Table 8. Forbidden gap of some solids
Material	E_g (eV)
BiOI	1.79
Cs3Cu2I5	3.8